Os₂Lu has a band gap of 0 eV. It is a metal. SrOs₄As₁₂ is a metal, with no band gap. The band gap of Os₃Th₇ is 0 eV, as it is metallic. Osmium disilicide possesses a band gap of around 1.4 eV. OsZrP is a metallic conductor, and has no band gap. What is the band gap of OsTi? It has none, as it is a metal.